Laboratory data

When Pb5(VO4)3Cl (at 691 nm, vanadinite, in the basal plane) is measured, the refractive index is 2.37.
When Al (film, at 220 nm, evaporated) is measured, the refractive index is 0.14.
When MgAl2O4 (Fd-3m, at 589 nm, spinel, natural, red) is measured, the refractive index is 1.7167.
When ZnGeP2 (at 1064 nm, along c) is measured, the refractive index is 3.2786.
When KH2AsO4 (at 600 nm, along c, 298 K) is measured, the refractive index is 1.52.
When CsI (Tl-activated, 298 K) is measured, the refractive index is 1.8.
When Mg3Si2O5(OH)4 (at 589 nm, antigorite, mean of the principal indices) is measured, the refractive index is 1.57.
When CeO2 (at 700 nm) is measured, the refractive index is 2.423.
Researchers measured NaCl (Fm-3m, at 8840 nm, rock salt) and found that its refractive index is 1.502.
When CaAl2O4(H2O)7 (at 589 nm, along c) is measured, the refractive index is 1.477.
Researchers measured PbFe6(SO4)4(OH)12 (at 589 nm, plumbojarosite) and found that its refractive index is 1.875.
When SiO2 (amorphous, fused silica, average value) is measured, the refractive index is 1.45.